Table 2. Gap of some solids
Material	Eg (eV)
lanthanum rhodium oxide	1.6
Rh2Te	0